Reported measurements

Ti (polycrystal, β, first of two Arrhenius terms, for Ti, 1173 to 1813 K) | experimental | activation energy of diffusion 31.2 kcal/mol
Ag (dilute impurity, for Cd) | experimental | activation energy of diffusion 41.7 kcal/mol